Values from experiment

## LiBr (cation vacancy, for Li)
Measured results
vacancy migration energy: 9 kcal/mol

## NaCl (cation vacancy, for Na)
Measured results
vacancy migration energy: 16.4 kcal/mol